{"formula": "Si (Fd-3m, diamond)", "source": "lab-measured", "Young's modulus [GPa]": 164}
{"formula": "Al2O3 (ceramic, 99.5% pure, slight glassy silica at grain boundaries)", "source": "lab-measured", "Young's modulus [GPa]": 374}
{"formula": "Si (polycrystal, 2 um thick polysilicon film)", "source": "lab-measured", "Young's modulus [GPa]": 166}
{"formula": "Cd (polycrystal, drawn)", "source": "lab-measured", "Young's modulus [GPa]": 53}
{"formula": "CaO (polycrystal, 273 K)", "source": "lab-measured", "Young's modulus [GPa]": 181}
{"formula": "SiO2 (amorphous, vitreous silica)", "source": "lab-measured", "Young's modulus [GPa]": 72}
{"formula": "Ba0.075Sr0.025Yb0.1Co4Sb12 (Im-3, polycrystal, filled skutterudite, 99.4% dense, ball milled and hot pressed, 298 K)", "source": "lab-measured", "Young's modulus [GPa]": 144}
{"formula": "ZrO2 (ceramic, tough zirconia ceramic)", "source": "lab-measured", "Young's modulus [GPa]": 200}
{"formula": "Fe", "source": "lab-measured", "Young's modulus [GPa]": 223}
{"formula": "CoAl2O4 (ceramic, extrapolated to zero porosity, 298 K)", "source": "lab-measured", "Young's modulus [GPa]": 285}
{"formula": "W (polycrystal, 293 K)", "source": "lab-measured", "Young's modulus [GPa]": 388}
{"formula": "Ag (fcc)", "source": "lab-measured", "Young's modulus [GPa]": 79}
{"formula": "(ZrO2)0.97(Y2O3)0.03 (ceramic, tetragonal, sintered, density 5.869 g/cm3)", "source": "lab-measured", "Young's modulus [GPa]": 208}
{"formula": "SrF2 (polycrystal, cubic, 293 K)", "source": "lab-measured", "Young's modulus [GPa]": 90}
{"formula": "SrF2", "source": "lab-measured", "Young's modulus [GPa]": 85}
{"formula": "MoNbTaW", "source": "lab-measured", "Young's modulus [GPa]": 220}